Researchers measured K2NaRhF6 (Fm-3m, powder, elpasolite, for Rh-F) and found that its bond length is 1.99 Å. Researchers measured Cs2UO2Cl4 (uranyl bond, electronic ground state, for U-O) and found that its bond length is 1.76 Å. Researchers measured Ba2MnTe3 (average, coordination number 7, for Ba-Te) and found that its bond length is 3.54 Å. When PbO2 (P42/mnm, rutile, mean value, for Pb-O) is measured, the bond length is 2.18 Å. Researchers measured CoSe (P63/mmc, NiAs type, for Co-Co) and found that its bond length is 2.64 Å. When Ni2Al3 (Ni2Al3 type (hP5), for Ni-Al) is measured, the bond length is 2.445 Å. Researchers measured KHF2 (symmetric hydrogen bond, for F-H) and found that its bond length is 1.13 Å. When U (α, orthorhombic, shortest of twelve neighbour distances, for U-U) is measured, the bond length is 2.75 Å. Researchers measured CrCl2 (Pnnm, CaCl2 type, for Cr-Cl) and found that its bond length is 2.37 Å. Researchers measured Hf (hcp, for Hf-Hf) and found that its bond length is 3.16 Å. When Ba(N3)2 (second azide ion, other bond, for N-N) is measured, the bond length is 1.178 Å. Researchers measured ReCl4 (β, metal-metal bond within Re2Cl9 unit, for Re-Re) and found that its bond length is 2.73 Å.